Values from experiment

As measured, Ca5Al2(AsO4)4(OH)4(H2O)12 (tapiaite, calculated from X-ray cell) is found to have a density of 2.69 g/cm³.

Ga2S was studied experimentally, and its density equals 4.22 g/cm³.